Experiment gives CaTe(CO3)O2 (at 589 nm, mroseite, middle principal value) a refractive index of 1.85.
Experiments find that InP (film, at 700 nm) has a refractive index of 3.4.
Experiment gives Al0.5In0.5P (at 570 nm) a refractive index of 3.15.
Experiment gives Si3N4 (amorphous, film, at 1550 nm, approximate) a refractive index of 2.
Experiments find that K2CrO4 (tarapacaite, anisotropic crystal) has a refractive index of 1.7261.
Experiment gives Pt(NH3)2(NO2)2Cl2 (isomer with NH3 trans to NH3, greatest principal value) a refractive index of 1.98.
Experiment gives Na3PO4(H2O)12 (at 589 nm) a refractive index of 1.446.
Experiments find that K2PtCl4 (P4/mmm, at 589 nm, in the basal plane) has a refractive index of 1.683.
Experiment gives Cr (at 12398 nm) a refractive index of 11.81.
Experiment gives Pb4(SO4)(CO3)2(OH)2 (P21/c, at 589 nm, leadhillite, middle principal value) a refractive index of 2.
Experiments find that GaAs (F-43m, zincblende, 298 K) has a refractive index of 3.7.
Experiments find that CrSi2 (film, at 163.1 nm, polycrystalline film) has a refractive index of 0.946.
Experiments find that CaAl2Si6O16(H2O)5 (epistilbite, red light, greatest principal value) has a refractive index of 1.512.
Experiments find that CdS (at 575 nm, in the basal plane) has a refractive index of 2.528.
Experiment gives Na4SSi3Al3O12 (at 589 nm, lazurite) a refractive index of 1.5.
Experiments find that SiO2 (amorphous, at 193 nm, glass) has a refractive index of 1.563.
Experiments find that Tl3AsSe3 (at 2000 nm, wavelength approximate, in the basal plane) has a refractive index of 3.419.
Experiments find that CaSiO3 (P21/c, at 589 nm, wollastonite-2M (parawollastonite), natural near-ideal sample, middle principal value) has a refractive index of 1.628.
Experiments find that MnWO4 (at 852.1 nm, least principal value) has a refractive index of 2.15.
Experiments find that Ge (at 1800 nm) has a refractive index of 4.1.
Experiments find that Ca4Mg(AsO3OH)2(AsO4)2(H2O)11 (P-1, at 589 nm, picropharmacolite, least principal value) has a refractive index of 1.631.
Experiment gives NH4Al(SO4)2(H2O)12 (at 589 nm, alum) a refractive index of 1.4624.
Experiments find that NaHSO4 (at 589 nm, middle principal value) has a refractive index of 1.46.
Experiment gives Zn2(AsO4)(OH) (at 589 nm, adamite) a refractive index of 1.744.
Experiment gives Al2O3 (at 700 nm, α, ruby, low Cr concentration) a refractive index of 1.7636.
Experiment gives CsMnCl3 (R-3m, at 546.1 nm, I, along c) a refractive index of 1.7279.
Experiment gives MgO (at 486.1 nm, periclase) a refractive index of 1.7475.
Experiment gives SiO2 (at 331126 nm, quartz, along c, 298 K) a refractive index of 2.156.
Experiments find that SiO2 (amorphous, at 1000 nm, silica glass) has a refractive index of 1.45.
Experiments find that Cu(UO2)2(AsO4)2(H2O)12 (P4/nnc, at 589 nm, zeunerite, in the basal plane) has a refractive index of 1.61.
Experiment gives AgCl (Fm-3m, at 589 nm, halite structure) a refractive index of 2.06.
Experiment gives CsEu(SO4)2(H2O)4 (P21/c, at 665 nm, greatest principal value) a refractive index of 1.554.